- InSb (zincblende, drift, 300 K): hole mobility (experimental) 850 cm²/(V s)
- PbTe (lattice scattering range, 298 K): hole mobility (experimental) 840 cm²/(V s)
- InAs (purest material, drift, 300 K): hole mobility (experimental) 450 cm²/(V s)
- GaN (film, 2.7e+18 carriers per cm³, p-type, Mg-doped, MBE grown at 650 C, Hall, 298 K): hole mobility (experimental) 13 cm²/(V s)
- GaAs (film, 1.4e+19 carriers per cm³, p-type, Si- or Ge-doped, LPE layer, Hall): hole mobility (experimental) 40 cm²/(V s)
- Si (amorphous, film, hydrogenated a-Si:H, free-carrier mobility): hole mobility (experimental) 0.6 cm²/(V s)
- FeSi2 (β, orthorhombic, 300 K): hole mobility (experimental) 200 cm²/(V s)
- Hg0.78Cd0.22Te (film, 2e+15 carriers per cm³, p-type as-grown MBE layer, (111)B orientation, Hall, 23 K): hole mobility (experimental) 1100 cm²/(V s)
- C (Fd-3m, diamond, natural type IIb, boron-doped p-type, highest value): hole mobility (experimental) 2010 cm²/(V s)
- La0.8Mg0.2CuOSe (P4/nmm, film, 1.7e+21 carriers per cm³, epitaxial, 40 nm thick, degenerate p-type, 298 K): hole mobility (experimental) 3.5 cm²/(V s)
- Si (p-type, acceptors 1.10e15 cm-3, relaxed, drift, 300 K): hole mobility (experimental) 462 cm²/(V s)
- In0.54Ga0.46As0.92P0.08 (film, 4.1e+17 carriers per cm³, p-type, Cd-doped LPE epilayer, 300 K): hole mobility (experimental) 76 cm²/(V s)
- Ge (film, 6e+16 carriers per cm³, p-type epitaxial film 1.5-3 um on Si(111), 296 K): hole mobility (experimental) 700 cm²/(V s)
- AlSb (highest experimental value, Hall, 300 K): hole mobility (experimental) 400 cm²/(V s)
- CoP3 (3.3e+19 carriers per cm³, skutterudite, 298 K): hole mobility (experimental) 748 cm²/(V s)
- GaAs0.23Sb0.77 (polycrystal, 1e+17 carriers per cm³, melt grown, 300 K): hole mobility (experimental) 200 cm²/(V s)
- CuInSe2 (I-42d, chalcopyrite): hole mobility (experimental) 10 cm²/(V s)
- GaAs (1e+17 carriers per cm³, low field, doping density 1e17 cm-3, 300 K): hole mobility (experimental) 250 cm²/(V s)
- GaSb (zincblende, drift, 300 K): hole mobility (experimental) 680 cm²/(V s)
- PbSe (majority carrier, lightly doped, 300 K): hole mobility (experimental) 1400 cm²/(V s)
- GaN (film, 1.8e+18 carriers per cm³, p-type, Mg-doped, MBE-grown, before annealing, Hall, 300 K): hole mobility (experimental) 2.6 cm²/(V s)
- Si (bulk, 300 K): hole mobility (experimental) 480 cm²/(V s)
- GaAs (F-43m, zincblende, guide value for pure material, 298 K): hole mobility (experimental) 450 cm²/(V s)
- Si (film, polysilicon, B-implanted 5e14 cm-2, thermally annealed, grains 900-1200 A): hole mobility (experimental) 24 cm²/(V s)
- Cd0.7Zn0.3Se (300 K): hole mobility (experimental) 10 cm²/(V s)
- Bi2Te3 (trigonal): hole mobility (experimental) 680 cm²/(V s)
- Si (doped with 1e19 B per cm3, 300 K): hole mobility (experimental) 70 cm²/(V s)
- GaN (film, 1.4e+18 carriers per cm³, Mg-doped p-type, grown by RF-plasma MBE): hole mobility (experimental) 7.5 cm²/(V s)
- GaAs (film, 4.3e+18 carriers per cm³, p-type, Si- or Ge-doped, LPE layer, Hall): hole mobility (experimental) 41 cm²/(V s)
- PbSe (3.5e+19 carriers per cm³, p-type, doped with 0.3 at% Na and 1.64 at% Cl, Hall, 300 K): hole mobility (experimental) 295 cm²/(V s)
- GaAs (1e+17 carriers per cm³, p-type, acceptor density 1e17 cm-3): hole mobility (experimental) 250 cm²/(V s)
- InAs (intrinsic, 298 K): hole mobility (experimental) 460 cm²/(V s)